Take the forbidden gap of Na2MoO4 to be 4.57 eV.

What is the forbidden gap of Mo3Tc? It has none, as it is a metal.